Experiment gives NpH2 (Fm-3m, fluorite) a density of 10 g/cm³.
Experiments find that AgReO4 (I41/a) has a density of 6.9 g/cm³.